Reported measurements

Researchers measured Bi2Te3 (R-3m) and found that its heat of fusion is 29 kcal/mol.
Researchers measured KF and found that its heat of fusion is 6.8 kcal/mol.